Laboratory data

Task: give the experimental result for NaCl (cubic, adiabatic, 298 K).
Answer: elastic constant C12 13 GPa

Q: What elastic constant C12 has been measured for Pt (300 K)?
A: 251 GPa.

Task: give the experimental result for KGa(SO4)2(H2O)12 (alum).
Answer: elastic constant C12 9.9 GPa

Q: What elastic constant C12 has been measured for Cr (Im-3m, bcc)?
A: 67 GPa.

Task: give the experimental result for LiF (Fm-3m, rock-salt).
Answer: elastic constant C12 43 GPa

Q: What elastic constant C12 has been measured for NiAl (B2, 1273 K)?
A: 120 GPa.

Task: give the experimental result for Al (Fm-3m, fcc, 298 K).
Answer: elastic constant C12 61 GPa

Q: What elastic constant C12 has been measured for RbCl (300 K)?
A: 6.1 GPa.

Task: give the experimental result for Cu (0 K).
Answer: elastic constant C12 125 GPa

Q: What elastic constant C12 has been measured for Cu (fcc)?
A: 121 GPa.

Task: give the experimental result for MgAl7O11.5 (Fd-3m, spinel, 298 K).
Answer: elastic constant C12 158 GPa

Q: What elastic constant C12 has been measured for Gd (P63/mmc, α, close-packed hexagonal, 300 K)?
A: 26 GPa.

Q: What elastic constant C12 has been measured for LiTaO3 (298 K)?
A: 44 GPa.

Task: give the experimental result for LiF (Fm-3m, NaCl structure, adiabatic, extrapolated to 0 K, 0 K).
Answer: elastic constant C12 42 GPa

Task: give the experimental result for NaBr (298 K).
Answer: elastic constant C12 10 GPa

Task: give the experimental result for O2 (γ-O, 54.4 K).
Answer: elastic constant C12 2.1 GPa

Task: give the experimental result for Al (Fm-3m, fcc).
Answer: elastic constant C12 61 GPa

Task: give the experimental result for Mg1.8Fe0.2SiO4 (olivine, 1500 K).
Answer: elastic constant C12 56 GPa

Task: give the experimental result for V2O3 (high-temperature metallic phase, 273 K).
Answer: elastic constant C12 67 GPa

Q: What elastic constant C12 has been measured for In (bct, 77 K)?
A: 41 GPa.

Task: give the experimental result for Mg (hexagonal, isothermal, 293 K).
Answer: elastic constant C12 25 GPa

Q: What elastic constant C12 has been measured for HIO3 (orthorhombic, 298 K)?
A: 12 GPa.

Q: What elastic constant C12 has been measured for Ti0.728Nb0.2286Zr0.0209Ta0.0069O0.0156 (Im-3m, β (bcc), composition converted from wt%)?
A: 90 GPa.

Task: give the experimental result for Nb.
Answer: elastic constant C12 129 GPa